composition & method & unit cell \\
\hline
(PbSe)0.99WSe2 (film, misfit layer compound) & experiment & c = 12.697 Å \\
LiNd(SO4)2 (P42/mnm, powder, β) & experiment & a = 7.708 Å, c = 5.665 Å \\
TmCo3B2 (P6/mmm, 298 K) & experiment & a = 4.999 Å \\
Cs2AgHoCl6 (Fm-3m, elpasolite (cubic K2NaAlF6 type)) & experiment & a = 10.695 Å \\
CsMo2P3O13 (γ) & experiment & a = 6.342 Å, b = 9.676 Å, c = 10.035 Å \\
CdIn2Se4 (P-42m, pseudocubic) & experiment & a = 5.817 Å \\
(NH4)Ni2(HMoO4)(MoO4)(OH)2 (R-3m) & experiment & a = 6.015 Å, c = 21.881 Å \\
Bi0.92Pb0.04Ag0.02Se0.86S0.14 (nevskite) & experiment & a = 4.197 Å, c = 22.8 Å \\
WSi2 (tetragonal) & experiment & a = 3.211 Å \\
AlPO4(H2O)2 (metavariscite, monoclinic, axis setting with a shortest) & experiment & a = 5.15 Å \\
(NH4)2PdCl4 (P4/mmm, tetragonal) & experiment & a = 7.205 Å, c = 4.26 Å \\
CaHPO4 (triclinic) & experiment & a = 6.906 Å, b = 6.634 Å, c = 8.577 Å \\
CaSe & experiment & a = 5.927 Å \\
NpO2 & experiment & a = 5.436 Å \\
Na7Th6F31 (R-3, rhombohedral, hexagonal axes) & experiment & a = 14.96 Å, c = 9.912 Å \\
Sc2Tb3S7 (monoclinic Y5S7 type) & experiment & a = 12.37 Å, b = 3.72 Å, c = 11.31 Å \\